Measured properties

Cs (polycrystal, 78.2 K) by measurement -> resistivity 4.5 μΩ cm
Ag0.99Mn0.01 (77 K) by measurement -> resistivity 2.7 μΩ cm